{"formula": "SiC (average)", "source": "measured", "linear thermal expansion coefficient [10⁻⁶/K]": 4.7}
{"formula": "Si (along [111], 473 to 573 K)", "source": "measured", "linear thermal expansion coefficient [10⁻⁶/K]": 3.9}